Measured properties

## DyMnO3 (orthorhombic perovskite, non-collinear spiral spin order below 25 K)
Experimental results
magnetic order: antiferromagnetic

## FePt (ordered f.c. tetragonal, c/a < 1)
Experimental results
magnetic order: ferromagnetic

## FeCr2O4 (spinel)
Experimental results
magnetic order: ferrimagnetic

## Mn0.95Co0.05F2
Experimental results
magnetic order: antiferromagnetic

## LaVO3 (orthorhombic perovskite)
Experimental results
magnetic order: antiferromagnetic

## MnCo0.98Ge1.02 (Pnma, polycrystal, TiNiSi type)
Experimental results
magnetic order: ferromagnetic

## Er2Ti2O7 (Fd-3m, pyrochlore, complex long-range order)
Experimental results
magnetic order: antiferromagnetic

## Cu0.6Zn0.4Fe2O4 (film, spinel)
Experimental results
magnetic order: ferrimagnetic

## Tb(Ni0.6Co0.4)2B2C
Experimental results
magnetic order: antiferromagnetic

## Fe2O3 (hematite (α), canted above the Morin transition)
Experimental results
magnetic order: antiferromagnetic

## Ca3Ru2O7 (canted spins)
Experimental results
magnetic order: antiferromagnetic

## USnTe (P4/nmm, ZrSiS type)
Experimental results
magnetic order: antiferromagnetic

## ZrZn2 (Fd-3m, cubic Laves C15, weak itinerant-electron ferromagnet)
Experimental results
magnetic order: ferromagnetic

## UPb3 (Pm-3m, powder, AuCu3 type)
Experimental results
magnetic order: antiferromagnetic

## Mn3Sn (noncollinear)
Experimental results
magnetic order: antiferromagnetic

## LaMnO3 (orthorhombic, A-type)
Experimental results
magnetic order: antiferromagnetic

## HoMn2 (P63/mmc, C14)
Experimental results
magnetic order: ferrimagnetic

## Fe0.95Rh0.05 (α)
Experimental results
magnetic order: ferromagnetic

## PrNi2As2 (LT)
Experimental results
magnetic order: antiferromagnetic

## Fe3C (θ)
Experimental results
magnetic order: ferromagnetic

## CaFeO3 (charge-disproportionated insulating phase, proper screw spin structure)
Experimental results
magnetic order: antiferromagnetic

## Pb2VO(PO4)2
Experimental results
magnetic order: antiferromagnetic

## GdAsO4
Experimental results
magnetic order: antiferromagnetic

## O2 (α)
Experimental results
magnetic order: antiferromagnetic